Experimental results

composition & method & superconducting temperature [K] \\
\hline
YBa2Cu3O6.92 (optimal oxygen content) & experiment & 93 \\
YBa2Cu3O7 (Pmmm, orthorhombic 123-type, oxygen content 7-delta, delta near 0) & experiment & 93 \\